## LiAlSiO4 (at 589 nm, low eucryptite, mean refractive index over directions)
Experimental results
refractive index: 1.58

## La2S3 (I-43d, γ, Th3P4-defect structure, over 1 to 15 um wavelength)
Experimental results
refractive index: 2.6

## ZrSiO4 (at 589 nm, zircon, lower of the two principal indices)
Experimental results
refractive index: 1.92

## Ga2O3H2O (orthorhombic)
Experimental results
refractive index: 1.84

## TiO2 (Pbca, at 671 nm, brookite, least principal value)
Experimental results
refractive index: 2.5408

## LiF (at 1000 nm)
Experimental results
refractive index: 1.39

## Ba(UO2)2(PO4)2(H2O)6 (at 589 nm, metauranocircite, single value)
Experimental results
refractive index: 1.623

## GaAs (typical value)
Experimental results
refractive index: 3.4

## Ca(OCl)2 (at 589 nm, greatest principal value)
Experimental results
refractive index: 1.65

## CdI2 (at 589 nm, middle principal value)
Experimental results
refractive index: 2.36

## MnFeSiO4 (Pnma, at 589 nm, olivine, middle principal value)
Experimental results
refractive index: 1.84

## PbTe (film, evaporated film)
Experimental results
refractive index: 5.1

## NH4V(SO4)2(H2O)12 (alum, cubic, blue light)
Experimental results
refractive index: 1.4839

## K2FeCl5(H2O) (at 589 nm, erythrosiderite, greatest principal value)
Experimental results
refractive index: 1.8

## PbTe (film, in the infrared)
Experimental results
refractive index: 5.5

## WO3 (at 589 nm, least principal value)
Experimental results
refractive index: 2.283

## Si (amorphous, film, at 600 nm, approximate)
Experimental results
refractive index: 4.5

## (NH4)AlSi3O8 (at 589 nm, buddingtonite, least principal value)
Experimental results
refractive index: 1.53

## Si (at 1400 nm)
Experimental results
refractive index: 3.49

## LiAlSi2O6 (at 589 nm, spodumene, natural mineral, sodium content unknown, middle principal value)
Experimental results
refractive index: 1.67

## TiO2 (P42/mnm, at 656 nm, rutile, along c)
Experimental results
refractive index: 2.8377

## Na2SiO3 (at 589 nm, single value)
Experimental results
refractive index: 1.52

## Ca2Mg5Si8O22(OH)2 (at 589 nm, tremolite, natural gem material, Kenya, greatest principal value)
Experimental results
refractive index: 1.628

## ZnO (at 589 nm, zincite)
Experimental results
refractive index: 2.004